Reported measurements

compound, source, hole mobility [cm²/(V s)]
"CdS (P63mc, wurtzite)", measured, 15